{"formula": "Fe3Pt (Fm-3m, fcc, atomically disordered)", "source": "experimental", "magnetic order": "ferromagnetic"}
{"formula": "Mn3Ge (P63/mmc, D0_19, composition Mn3.4Ge, triangular, weak ferromagnetism)", "source": "experimental", "magnetic order": "antiferromagnetic"}
{"formula": "(NH4)2CuCl4 (ferromagnetic layers stacked antiparallel)", "source": "experimental", "magnetic order": "antiferromagnetic"}
{"formula": "Al2CoCrFeNi (bcc)", "source": "experimental", "magnetic order": "ferromagnetic"}
{"formula": "HoS (type II, zero field, deduced from magnetization)", "source": "experimental", "magnetic order": "antiferromagnetic"}
{"formula": "Fe3Se4 (NiAs-type)", "source": "experimental", "magnetic order": "ferrimagnetic"}
{"formula": "FeSiO3 (orthopyroxene)", "source": "experimental", "magnetic order": "antiferromagnetic"}
{"formula": "PrNiO3 (P21/c, distorted perovskite, monoclinic P21/n)", "source": "experimental", "magnetic order": "antiferromagnetic"}
{"formula": "Mn3Ga (P63/mmc, D0_19, triangular, weak uncompensated moment)", "source": "experimental", "magnetic order": "antiferromagnetic"}
{"formula": "CeSi1.85", "source": "experimental", "magnetic order": "ferromagnetic"}
{"formula": "DyBa2Cu3O6.1 (rare-earth sublattice)", "source": "experimental", "magnetic order": "antiferromagnetic"}
{"formula": "EuFeO3 (perovskite)", "source": "experimental", "magnetic order": "antiferromagnetic"}